[lab-measured] Ca(NH4)2(PO3OH)2(H2O) (at 589 nm, mundrabillaite, synthetic, greatest principal value): refractive index = 1.6
[lab-measured] Na2SiO3(H2O)6 (at 589 nm, β, greatest principal value): refractive index = 1.5
[lab-measured] Sb (at 400 nm, along c): refractive index = 1.1
[lab-measured] (UO3)6(SO3)(H2O)10 (at 589 nm, β-uranopilite, greatest principal value): refractive index = 1.8
[lab-measured] C (at 400 nm, diamond): refractive index = 2.5
[lab-measured] Sr4KLiNb10O30 (at 633 nm, tetragonal, along c): refractive index = 2.3
[lab-measured] Ca(N3)2(N2H4)2 (at 589 nm, orthorhombic, greatest principal value): refractive index = 1.7
[lab-measured] BeO (P63mc, at 589 nm, zincite (ZnO) type, greatest principal value): refractive index = 1.7
[lab-measured] K3Fe(CN)6 (at 589 nm, monoclinic, middle principal value, 298 K): refractive index = 1.6
[lab-measured] Mg1.603Fe0.397SiO4 (Pnma, at 589 nm, olivine, natural crystal, Fe includes minor Mn, middle principal value): refractive index = 1.7
[lab-measured] ZnGeP2 (I-42d, at 2000 nm, along c): refractive index = 3.2
[lab-measured] Ca(NO3)2(H2O)4 (at 589 nm, nitrocalcite, least principal value): refractive index = 1.5
[lab-measured] NH4NO3 (at 589 nm, orthorhombic, least principal value): refractive index = 1.4
[lab-measured] CdGeAs2 (zero-frequency limit, electronic part only, 298 K): refractive index = 3.4
[lab-measured] Cu (film, at 1100 nm, typical value for PVD metal): refractive index = 0.13
[lab-measured] Gd2O3: refractive index = 1.9
[lab-measured] Sr2SiO4 (at 589 nm, monoclinic, least principal value): refractive index = 1.7
[lab-measured] SiO2 (at 589.3 nm, along c): refractive index = 1.6
[lab-measured] Mg3(PO4)2 (at 589 nm, greatest principal value): refractive index = 1.6
[lab-measured] (NH4)2CuCl4(H2O)2 (at 589 nm, least principal value): refractive index = 1.6
[lab-measured] CaCO3 (Pnma, at 480 nm, aragonite, least principal value, 291 K): refractive index = 1.5
[lab-measured] Ba2NaNb5O15 (at 1064 nm, along c): refractive index = 2.2
[lab-measured] (Co(NH3)4(NO2)2)3Co(NO2)6 (trans isomer cation, middle principal value): refractive index = 1.8
[lab-measured] Mg6Cr2CO3(OH)16(H2O)4 (at 589 nm, barbertonite, in the basal plane): refractive index = 1.6
[lab-measured] Ca5(AsO4)3F (P63/m, at 589 nm, svabite, natural mineral, Harstig, minor P and OH, along c): refractive index = 1.7
[lab-measured] RbH2PO4 (at 347 nm, along c, 293 K): refractive index = 1.5
[lab-measured] Mg3B7O13Cl (at 589 nm): refractive index = 1.7
[lab-measured] CaFeSi2O6 (at 589 nm, hedenbergite, single value): refractive index = 1.7
[lab-measured] Na3AlF6 (film, cryolite, average over 0.2-10 um): refractive index = 1.3
[lab-measured] CaSO4(H2O)2 (at 589 nm, gypsum, greatest principal value): refractive index = 1.5
[lab-measured] ZnS (polycrystal, at 1000 nm): refractive index = 2.3
[lab-measured] Hg2OCl (at 671 nm, terlinguaite, greatest principal value): refractive index = 2.7